composition, source, heat of fusion [kJ/mol]
"Na2SO4(H2O)10 (incongruent, to Na2SO4 and liquid water)", measured, 74
Ni (β), measured, 18
Zr, measured, 20
Se, measured, 5.9